Values from experiment

According to lab measurements, HgBr2 has a formation enthalpy of -41 kcal/mol.

In the laboratory, Ce2S3 (298 K) shows a formation enthalpy of -284 kcal/mol.

In the laboratory, CoBr2 (CdI2 type) shows a formation enthalpy of -55 kcal/mol.

In the laboratory, FeS (291 K) shows a formation enthalpy of -23.1 kcal/mol.

In the laboratory, N2H6Cl2 (solid) shows a formation enthalpy of -93.7 kcal/mol.

According to lab measurements, HfF4 (monoclinic, 298 K) has a formation enthalpy of -461.4 kcal/mol.

According to lab measurements, NbO (298 K) has a formation enthalpy of -98.4 kcal/mol.

According to lab measurements, KCl (298 K) has a formation enthalpy of -105.6 kcal/mol.

According to lab measurements, H3PO4(H2O) (298.15 K) has a formation enthalpy of -374.96 kcal/mol.

In the laboratory, Ag2S (β, argentite, 298 K) shows a formation enthalpy of -7.02 kcal/mol.

In the laboratory, Al2O3 (γ, 298 K) shows a formation enthalpy of -384.84 kcal/mol.

In the laboratory, As4O6 (monoclinic, 298 K) shows a formation enthalpy of -313 kcal/mol.

According to lab measurements, CaBr2 has a formation enthalpy of -154.92 kcal/mol.

In the laboratory, AlBr3(NH3) (298 K) shows a formation enthalpy of -177.6 kcal/mol.

In the laboratory, LaMg3 (298 K) shows a formation enthalpy of -12.9 kcal/mol.

According to lab measurements, Fe7S8 (pyrrhotite, sulfur-rich, 298 K) has a formation enthalpy of -176 kcal/mol.